BaO | lab-measured | linear thermal expansion coefficient 13 10⁻⁶/K
Ti (polycrystal, commercially pure, 99.5% Ti, wrought, 293 to 813 K) | lab-measured | linear thermal expansion coefficient 9.7 10⁻⁶/K
Pu (α) | lab-measured | linear thermal expansion coefficient 51 10⁻⁶/K
Hf2InC (polycrystal, 211 MAX phase) | lab-measured | linear thermal expansion coefficient 7.6 10⁻⁶/K
FeS2 (Pa-3, pyrite, 97.95 to 118.25 K) | lab-measured | linear thermal expansion coefficient 3 10⁻⁶/K
C (Fd-3m, diamond, approximate value) | lab-measured | linear thermal expansion coefficient 1 10⁻⁶/K
Al2O3 (ceramic, typical engineering ceramic, 293 to 673 K) | lab-measured | linear thermal expansion coefficient 7.5 10⁻⁶/K
ZrW2O8 (P212121, γ) | lab-measured | linear thermal expansion coefficient -1 10⁻⁶/K
Ga (orthorhombic, along b, 293 K) | lab-measured | linear thermal expansion coefficient 12 10⁻⁶/K
BeAl2O4 (chrysoberyl, along a, 300 K) | lab-measured | linear thermal expansion coefficient 6.6 10⁻⁶/K
ZnFe2O4 (spinel, mean value) | lab-measured | linear thermal expansion coefficient 7 10⁻⁶/K
KBr (873 K) | lab-measured | linear thermal expansion coefficient 65 10⁻⁶/K